Values from experiment

- VSe1.90 (P-3m1, CdI2 type, quenched from 750 °C): unit cell (lab-measured) a = 3.374 Å, c = 6.088 Å
- Co (Fm-3m, fcc, metastable phase, 298 K): unit cell (lab-measured) a = 3.552 Å
- K3Sm(SO4)3 (powder, structure type 2, monoclinic): unit cell (lab-measured) a = 9.328 Å, b = 14.83 Å, c = 9.058 Å
- NbS3 (triclinic): unit cell (lab-measured) a = 4.963 Å, b = 6.73 Å, c = 9.144 Å
- Yb2SiO5 (RE2[SiO4]O structure type B, B2/b setting, unique axis c): unit cell (lab-measured) a = 14.28 Å, b = 10.28 Å, c = 6.653 Å
- Cu2ZnGeS4 (reported as stannite, Cu/Zn disorder likely): unit cell (lab-measured) a = 5.342 Å
- In0.53Ga0.47As (zincblende): unit cell (lab-measured) a = 5.869 Å
- Gd4Si2O7N2: unit cell (lab-measured) a = 7.66 Å, b = 10.52 Å, c = 10.93 Å
- UC0.05N0.95 (Fm-3m, NaCl type): unit cell (lab-measured) a = 4.896 Å
- Mg(OH)2 (P-3m1, brucite): unit cell (lab-measured) a = 3.15 Å, c = 4.77 Å
- Zn(BrO3)2(H2O)6 (Pa-3): unit cell (lab-measured) a = 10.34 Å
- Ti0.12Au0.88 (Fm-3m, fcc): unit cell (lab-measured) a = 4.065 Å
- Sr(Fe0.5Mo0.5)O3 ((NH4)3FeF6 type): unit cell (lab-measured) a = 7.89 Å
- Ni0.4Fe2.6O4 (Fd-3m, spinel): unit cell (lab-measured) a = 8.36 Å
- Be3Al2(SiO3)6 (beryl): unit cell (lab-measured) a = 9.215 Å, c = 9.192 Å
- CsCdPrTe3 (orthorhombic): unit cell (lab-measured) a = 4.594 Å, b = 16.77 Å, c = 12.023 Å